Measured properties

- Ni (approximate value, for H, 298 K): diffusion coefficient (lab-measured) 2e-10 cm²/s
- Ag (polycrystal, for Ag, 1041 K): diffusion coefficient (lab-measured) 2.47e-10 cm²/s
- Si (intrinsic, inert Ar anneal, for As, 1273 K): diffusion coefficient (lab-measured) 1.45e-15 cm²/s
- Fe (for Ni, 1473 K): diffusion coefficient (lab-measured) 1e-10 cm²/s
- Pd0.36Au0.42Ag0.22 (partial (direct) coefficient in ternary alloy, Pd as dependent component, for Ag, 1198 K): diffusion coefficient (lab-measured) 3.31e-11 cm²/s
- Pd0.18Au0.22Ag0.6 (partial (direct) coefficient in ternary alloy, Ag as dependent component, for Pd, 1313 K): diffusion coefficient (lab-measured) 8.34e-10 cm²/s
- CdSe (interdiffusion, Te fraction up to 0.01, saturated Cd pressure, for Te, 1073 K): diffusion coefficient (lab-measured) 5.4e-13 cm²/s
- Co (polycrystal, for Ni, 1409 K): diffusion coefficient (lab-measured) 1.3e-11 cm²/s
- Ni (Fm-3m, A1, for Nb, 1173 K): diffusion coefficient (lab-measured) 3e-12 cm²/s
- SiO2 (amorphous, film, for Sb, 1373 K): diffusion coefficient (lab-measured) 9.9e-17 cm²/s
- Ag0.934Sn0.066 (polycrystal, for Ag, 946 K): diffusion coefficient (lab-measured) 1.77e-10 cm²/s
- Al43Ni8.5Fe48.5 (bcc, ternary interdiffusion, main coefficient, Fe as solvent, solvent-fixed frame, for Ni, 1277 K): diffusion coefficient (lab-measured) 2.5e-11 cm²/s